MnB2 (P6/mmm, AlB2 type, for Mn-B) was studied experimentally, and its bond length equals 2.31 Å.
NaSbF4 (shortest of several unequal bonds, for Sb-F) was studied experimentally, and its bond length equals 1.93 Å.
As measured, Zr(HPO4)2(H2O) (P21/c, for Zr-O) is found to have a bond length of 2.064 Å.
Rh (Fm-3m, fcc, for Rh-Rh) was studied experimentally, and its bond length equals 2.684 Å.